Measured properties

Task: give the experimental result for NaCl (at 3800 nm).
Answer: refractive index 1.522

Q: What refractive index has been measured for NaAl(CO3)(OH)2 (at 589 nm, dawsonite, Albania natural crystal, middle principal value)?
A: 1.537.

Q: What refractive index has been measured for Si3N4 (amorphous, at 1000 nm)?
A: 2.

Task: give the experimental result for ZrO2 (film, at 632.8 nm, sol-gel film on Si, annealed at 750 C).
Answer: refractive index 1.88

Task: give the experimental result for Si3N4 (amorphous, at 633 nm).
Answer: refractive index 2.02

Task: give the experimental result for NaI (Fm-3m, at 589 nm, NaCl structure, 298 K).
Answer: refractive index 1.7745

Task: give the experimental result for Co (polycrystal, at 10000 nm).
Answer: refractive index 7.1

Q: What refractive index has been measured for CeO2 (film, evaporated optical coating)?
A: 2.3.